Laboratory data

composition	refractive index (lab-measured)
CsI (wavelength not stated; infrared window material)	1.79
Ca2Mn3O2(PO4)3(H2O)3 (at 589 nm, least principal value)	1.79
H2O (at 486.1 nm, ice, along c, 273 K)	1.3147
Ca2SiO3(OH)2 (at 589 nm, hillebrandite, greatest principal value)	1.612
Ca(UO2)3(MoO4)3(OH)2(H2O)11 (at 589 nm, calcurmolite, middle principal value)	1.816
FeO(OH) (at 589 nm, goethite, least principal value)	2.27
LiNbO3 (at 750 nm, along c)	2.1804
B2O3 (amorphous, at 589 nm, glass annealed 14 h at 498.6 K, 298 K)	1.4597